Reported measurements

MgO(Al2O3)3.5 | measured | melting point 2300 K
OsF4 | measured | melting point 503 K
AgNO3 (β) | measured | melting point 484 K
B4C | measured | melting point 2650 K
Li2O (cubic) | measured | melting point 1730 K
CaCl2(H2O)6 (salt hydrate, melts in its water of crystallisation) | measured | melting point 303 K
HgI2 (orthorhombic) | measured | melting point 525 K
ZrBe13 (cubic) | measured | melting point 2200 K
EuCl3 | measured | melting point 897 K
Nd (Im-3m, β, bcc) | measured | melting point 1290 K